Reported measurements

compound, source, Schottky barrier for electrons [eV]
"SiO2 (amorphous, film, photoelectric threshold, metal into oxide, with Pt, 300 K)", experimental, 4.3
"Al2O3 (film, barrier 2 of asymmetric Al-Al2O3-Al tunnel junction, with Al)", experimental, 1.8
"GaAs ((110) face, 1e+17 carriers per cm³, n-type, metal deposited as preformed clusters, Fermi level below CBM, with Au)", experimental, 0.33
"SiC (P63mc, film, 2.5e+19 carriers per cm³, 6H, n-type (N-doped), Si face, carriers = Nd-Na, with Au)", experimental, 1.09
"GaAs (after RTA, ideality factor 1.12, with TiSi2.9)", experimental, 0.75
"SiC (P63mc, (000-1) face, 4H, n-type, C face, with Ti, 300 K)", experimental, 1.3
"InSb (n-type, with Au, 77 K)", experimental, 0.076
"SrTiO3 (Nb-doped, SrO-terminated interface, local barrier, with SrRuO3, 300 K)", experimental, 1.27
"Si (n-type, amorphous alloy contact, as-sputtered, with Ni36W64)", experimental, 0.65
"InP (vacuum-cleaved surface, with Cu, 77 K)", experimental, 0.5
"Si (n-type, with Pt)", experimental, 0.9
"ZnO (n-type, highest reported value, with Pt, 300 K)", experimental, 0.75
"Ge (n-type, with Au)", experimental, 0.47
"GaAs (n-type, with Ta, 300 K)", experimental, 0.85
"GaAs (n-type; average where reported values spread, with Au, 300 K)", experimental, 1.05
"Si (n-type, cleaved surface, with Cu)", experimental, 0.77
"Si (n-type Si, guard-ring diode, TiN diffusion barrier under Al, annealed 450 C 30 min, with PtSi)", experimental, 0.795
"Ga2O3 (C2/m, 3e+17 carriers per cm³, β, n-type, ideality factor 1.07, with Pt)", experimental, 1.01
"GaAs ((110) face, in situ cleaved, n-type, with Ga)", experimental, 0.59
"SiC (P63mc, (000-1) face, 6H, n-type, C face, with Pd, 300 K)", experimental, 1.62
Si (with Al), experimental, 0.67
"Si ((100) face, n-type, polycrystalline NiSi2, with NiSi2)", experimental, 0.66
"Si ((111) face, n-type, with Ti)", experimental, 0.5
"Hg0.3Cd0.7Te (film, (111) face, n-type, chemically etched surface, with Pt)", experimental, 0.69
"GaAs ((110) face, n-type, chemically etched surface, with Mg, 300 K)", experimental, 0.68
"GaAs ((110) face, n-type, air-exposed surface, after annealing up to 370 C, with Cr)", experimental, 0.76
"Si (n-type, with IrSi)", experimental, 0.93
"SiC (P63mc, 6H, approximate; n-type, final value after repeated surface etching, with Au)", experimental, 2
"GaAs ((100) face, 1e+18 carriers per cm³, electroless Au on Ru-activated surface, intermediate Ru submonolayer, ideality 1.28, with Au)", experimental, 1.14
CdS (with RuO2), experimental, 0.5
"Si ((001) face, n-type, not corrected for image-force lowering, with IrSi)", experimental, 0.88
"GaAs (with Au, 300 K)", experimental, 0.86